Reported measurements

Q: What static permittivity has been measured for C (Fd-3m, diamond, microwave, hundreds of MHz to tens of GHz)?
A: 5.7.

Q: What static permittivity has been measured for Ba4Sm1.8667Nd7.4667Ti18O54 (ceramic, microwave frequency)?
A: 80.8.

Q: What static permittivity has been measured for GaSe (P63/mmc, hexagonal, in the basal plane)?
A: 10.6.

Q: What static permittivity has been measured for ZnTe (F-43m, zincblende)?
A: 10.3.

Q: What static permittivity has been measured for K0.882Na0.118NbO3 (orthorhombic, at 10 kHz, pseudocubic direction, along [001], 298 K)?
A: 169.

Task: give the experimental result for Ba0.7Sr0.3TiO3 (film, at 1 MHz, zero bias, undoped).
Answer: static permittivity 1106

Task: give the experimental result for TiO2 (film, anodic, at 1 kHz).
Answer: static permittivity 50

Q: What static permittivity has been measured for RbCl?
A: 4.53.

Task: give the experimental result for K0.47Na0.53NbO3 (at 1 MHz, pseudocubic direction, along [100], 298 K).
Answer: static permittivity 600

Task: give the experimental result for La0.5Na0.5TiO3 (ceramic, at microwave (GHz) frequency).
Answer: static permittivity 122

Q: What static permittivity has been measured for LiTaO3 (along a)?
A: 52.

Q: What static permittivity has been measured for SrLa4Ti5O17 (ceramic, microwave frequency, sintered at 1500 C, porosity not corrected)?
A: 60.8.

Q: What static permittivity has been measured for LaAlO3 (film, epitaxial film, 298 K)?
A: 25.

Task: give the experimental result for GaPO4 (alpha-quartz type, clamped, along c, 298 K).
Answer: static permittivity 6.6

Task: give the experimental result for Na0.52Ca0.48Al1.48Si2.52O8 (plagioclase (andesine), radio frequency).
Answer: static permittivity 6.3

Q: What static permittivity has been measured for MgAl2O4 (Fd-3m, ceramic, spinel, at microwave frequencies, sintered at 1450 C for 4 h)?
A: 8.5.

Task: give the experimental result for CaTiO3 (at 1.5 MHz, 294 K).
Answer: static permittivity 140

Task: give the experimental result for Si3N4 (amorphous, film, vapour-phase deposited).
Answer: static permittivity 7.6

Task: give the experimental result for BaTiO3 (ceramic, tetragonal perovskite, 298 K).
Answer: static permittivity 1500

Q: What static permittivity has been measured for Al2O3 (ceramic, 99% pure, at 10 GHz, 298 K)?
A: 9.

Task: give the experimental result for Sr(Bi0.95Nd0.05)8Ti7O27 (ceramic, microwave frequency).
Answer: static permittivity 87

Task: give the experimental result for Mg4NbSbO9 (ceramic, corundum-type, at microwave frequencies).
Answer: static permittivity 10

Q: What static permittivity has been measured for Nd2O3 (amorphous, film, thick film)?
A: 13.2.

Q: What static permittivity has been measured for Ba2ZnSi2O7 (ceramic, at microwave frequency)?
A: 7.5.

Task: give the experimental result for LiF (temperature doubtful, printed as about 20 K).
Answer: static permittivity 9.27

Task: give the experimental result for Sm2BaZnO5 (ceramic, microwave frequency (GHz)).
Answer: static permittivity 18.5

Task: give the experimental result for Ca3ZnNb2O9 (ceramic, microwave frequency).
Answer: static permittivity 35

Task: give the experimental result for LiNbO3 (R3c, clamped, congruent composition, along c, 298 K).
Answer: static permittivity 27.6

Q: What static permittivity has been measured for PI3 (293 K)?
A: 3.66.

Q: What static permittivity has been measured for SiO2 (quartz, at 10 MHz, in the basal plane, 290 to 295 K)?
A: 4.34.

Task: give the experimental result for SiO2 (quartz, at high radio frequency, in the basal plane).
Answer: static permittivity 4.34

Q: What static permittivity has been measured for Pb0.965La0.025Ti0.965Mn0.01O2.9525 (ceramic, tetragonal perovskite, poled ceramic, clamped, along poling axis, along c, 298 K)?
A: 140.